For Ag7PbP3S12, the gap is approximately 2.09 eV.

The accepted value for the gap of AgInS2 (chalcopyrite) is around 1.9 eV.

The gap is 2.66 eV in K2Ag2SnS4, against 0.76 eV in Ag6Ge10P12.